Measured properties

Researchers measured Al2O3 (γ, 298 K) and found that its formation enthalpy is -1635.6 kJ/mol.
When NbCl5 (298 K) is measured, the formation enthalpy is -797.1 kJ/mol.
When Fe(OH)2 (298.15 K) is measured, the formation enthalpy is -569 kJ/mol.
When NaClO4 (rhombic, 298 K) is measured, the formation enthalpy is -382 kJ/mol.
When Sb4O6 (orthorhombic, 298 K) is measured, the formation enthalpy is -1417 kJ/mol.
Researchers measured CsF (Fm-3m, NaCl type) and found that its formation enthalpy is -555 kJ/mol.
When K2Se (298.15 K) is measured, the formation enthalpy is -398.7 kJ/mol.
Researchers measured BaS (298 K) and found that its formation enthalpy is -464 kJ/mol.
Researchers measured LaC2 (third-law value, 298 K) and found that its formation enthalpy is -75 kJ/mol.
Researchers measured (NH4)3AsO4 (298.15 K) and found that its formation enthalpy is -1286.2 kJ/mol.
Researchers measured FeS (NiAs type, 298 K) and found that its formation enthalpy is -95.3 kJ/mol.
Researchers measured RuBr3 (298.15 K) and found that its formation enthalpy is -138 kJ/mol.
When Al2SiO5 (sillimanite, 298 K) is measured, the formation enthalpy is -2589.1 kJ/mol.
Researchers measured MoS2 (P63/mmc, 2H, 298 K) and found that its formation enthalpy is -276.14 kJ/mol.
Researchers measured MoCl2O2 (298 K) and found that its formation enthalpy is -717 kJ/mol.
Researchers measured PbF2 (298.15 K) and found that its formation enthalpy is -677 kJ/mol.
Researchers measured FeS2 (marcasite, 298 K) and found that its formation enthalpy is -167.4 kJ/mol.
Researchers measured CaTe (cubic) and found that its formation enthalpy is -293 kJ/mol.
Researchers measured SnBr4 (298 K) and found that its formation enthalpy is -396.2 kJ/mol.
Researchers measured Fe2O3 (hematite, 298 K) and found that its formation enthalpy is -822.54 kJ/mol.
When Al2O3 is measured, the formation enthalpy is -1580 kJ/mol.
When Mg2Si2O6 (Pbca, enstatite, 298 K) is measured, the formation enthalpy is -3089.4 kJ/mol.
When CdO (cubic, 298 K) is measured, the formation enthalpy is -258.4 kJ/mol.
Researchers measured KHSO4 (298 K) and found that its formation enthalpy is -1161 kJ/mol.
Researchers measured Mn5Si3 (298 K) and found that its formation enthalpy is -200.83 kJ/mol.
Researchers measured Al(OH)3 (gibbsite, 298 K) and found that its formation enthalpy is -1281.4 kJ/mol.
When Ca(H2PO4)2(H2O) (triclinic) is measured, the formation enthalpy is -3410 kJ/mol.
Researchers measured Rh3Pu (298 K) and found that its formation enthalpy is -198 kJ/mol.
When Al2SiO5 (Pnma, sillimanite, 298 K) is measured, the formation enthalpy is -2586.4 kJ/mol.
Researchers measured Cu2S (298 K) and found that its formation enthalpy is -83.4 kJ/mol.
Researchers measured LaNi4Al (298 K) and found that its formation enthalpy is -246.8 kJ/mol.
Researchers measured AgCl (298.15 K) and found that its formation enthalpy is -127.07 kJ/mol.